formula	unit cell (lab-measured)
Rb3Cd2F7 (I4/mmm, Sr3Ti2O7 type)	a = 4.403 Å, c = 22.71 Å
Mo0.70C0.30 (hexagonal close-packed Mo lattice)	a = 2.993 Å, c = 4.725 Å